When CuTmSe2 (P-3, trigonal) is measured, the density is 7.1 g/cm³.
Researchers measured ZrSi2 (Cmcm, C49) and found that its density is 4.9 g/cm³.
When WC is measured, the density is 16 g/cm³.
When Ag0.970Pd0.030 (nominal 97Ag-3Pd by weight) is measured, the density is 11 g/cm³.
When B (T-100 (tetragonal)) is measured, the density is 2.3 g/cm³.
When C (hexagonal) is measured, the density is 2.3 g/cm³.
Researchers measured FeP and found that its density is 6.2 g/cm³.
When LaZn0.5Ru0.5O3 (perovskite, X-ray density) is measured, the density is 7.1 g/cm³.
When Ca4B8O15Cl2(H2O)22 (hydrochlorborite) is measured, the density is 1.8 g/cm³.
Researchers measured CaO and found that its density is 3.3 g/cm³.
Researchers measured Ba(IO3)2(H2O) (monoclinic, 291 K) and found that its density is 4.7 g/cm³.
When Mn5H2(PO4)4(H2O)4 (hureaulite, calculated from measured cell) is measured, the density is 3.2 g/cm³.
Researchers measured CaF2 (Yb-doped) and found that its density is 3.2 g/cm³.
When ThO2 (ceramic, 0 to 5% porosity) is measured, the density is 10 g/cm³.
Researchers measured Ca3Cr2(SiO4)3 (uvarovite) and found that its density is 3.8 g/cm³.
Researchers measured CuSeO3(H2O)2 (chalcomenite) and found that its density is 3.3 g/cm³.
When RhSbSe (pyrite type, ordered, 298 K) is measured, the density is 8.6 g/cm³.
When Na2VB3P2O12(OH)(H2O)2.92 (cubic, calculated from X-ray cell) is measured, the density is 2.2 g/cm³.
When Ce(CrO4)2(H2O)2 (P21/m) is measured, the density is 3.4 g/cm³.
When Si3N4 (ceramic, bearing-grade ceramic) is measured, the density is 3.2 g/cm³.
Researchers measured Pu2C3 and found that its density is 13 g/cm³.
Researchers measured NaSbTe2 (cubic, calculated from lattice parameters; quenched, metastable) and found that its density is 5.2 g/cm³.
When Cu2CoSnSe4 (tetragonal, calculated from X-ray cell) is measured, the density is 5.7 g/cm³.
When BeAl2O4 is measured, the density is 3.7 g/cm³.
When AgGaGe2Se6 (orthorhombic γ-phase, calculated from X-ray cell) is measured, the density is 5 g/cm³.
When AgSbSe2 (cubic) is measured, the density is 6.6 g/cm³.
Researchers measured ScB2 (hexagonal, theoretical density from lattice) and found that its density is 3.7 g/cm³.
When Ru (rounded to integer) is measured, the density is 12 g/cm³.
Researchers measured RbBr (fcc) and found that its density is 3.4 g/cm³.
When Sb (gray metallic, rhombohedral, given as specific gravity) is measured, the density is 6.7 g/cm³.
When CaZr0.985Ti0.015O3 (theoretical density from XRD) is measured, the density is 4.7 g/cm³.
Researchers measured Ag0.943Au0.057 and found that its density is 11 g/cm³.